- AlF3 (film, at 230 nm): refractive index (lab-measured) 1.36